Laboratory data

By experiment, one obtains for Ho (P63/mmc, hcp, 298 K) a Young's modulus of 64.8 GPa.

By experiment, one obtains for HfC (cubic, 293 K) a Young's modulus of 392 GPa.